Measured properties

| formula | density [g/cm³], measured |
|---|---|
| VB2 (hexagonal) | 5.1 |
| TmAl2 | 6.3 |
| (MgO)1(Al2O3)4.00 (spinel, 91.0 wt% Al2O3) | 3.6 |
| CrTl(SO4)2(H2O)12 | 2.4 |
| (PbO)3PbSO4(H2O) (powder, given as specific gravity) | 6.9 |
| Mn3Al2Si3O12 (garnet) | 4.2 |
| Sn (β, tetragonal, 293 K) | 7.3 |
| MnAl2O4 (galaxite) | 4 |
| MnAl2O4 | 4 |
| Cu3AsS4 (I-42m, luzonite) | 4.4 |
| ZrC (Fm-3m, NaCl type (B1)) | 6.7 |
| Mg1.92Fe0.08SiO4 (Pnma, olivine) | 3.3 |
| Fe (bc cubic, 293 K) | 7.9 |
| (HfO2)0.9(Y2O3)0.1 (Fm-3m, fluorite, X-ray density, 298 K) | 9.7 |
| Eu(OH)3 | 5.4 |
| PbS (Fm-3m, galena, specific gravity of natural mineral) | 7.5 |
| Mg(OH)2 (hexagonal, 298 K) | 2.4 |
| FeSi2 (ferdisilicite (tetragonal)) | 5 |
| TiS2 (hexagonal) | 3.3 |
| CuGaSnSe4 (tetragonal, directly measured) | 5.5 |
| SrCl2 | 3.1 |
| Ba3Sr4(BO3)3F5 (P63mc, calculated from X-ray cell) | 4.8 |
| Ca2Mg5Si8O22F2 (fluor-tremolite, 293 K) | 3 |
| SiO2 (amorphous, fused silica, continuous fiber, 99.9% silica) | 2.2 |